{"formula": "Fe4(Fe(CN)6)3 (Turnbull's blue, high-spin Fe3+ site, relative to iron metal at room temperature, for Fe, 77 K)", "source": "experimental", "isomer shift [mm/s]": 0.49}
{"formula": "Fe0.91C0.09 (martensite, against α-Fe; Fe nearest neighbour to octahedral C, for Fe, 65 K)", "source": "experimental", "isomer shift [mm/s]": 0.15}
{"formula": "FeF3 (amorphous, mean, vapour-deposited, relative to metallic iron at 300 K, for Fe, 298 K)", "source": "experimental", "isomer shift [mm/s]": 0.48}
{"formula": "Li0.5Fe0.05Ta0.95S2 (powder, 1T, relative to metallic Fe; intermediate-state Fe2+, one of two Fe components; sample possibly two-phase, for Fe, 298 K)", "source": "experimental", "isomer shift [mm/s]": 0.61}